formula, source, diffusion prefactor D0 [cm²/s]
"Si (neutral vacancy term, for As)", measured, 0.066
"Be (hexagonal, for Be, along c, 841 to 1321 K)", measured, 0.62
"CdTe (Cd saturation, for In, 873 to 1173 K)", measured, 0.00171
"Ni (for Cu, 1116 to 1323 K)", measured, 0.27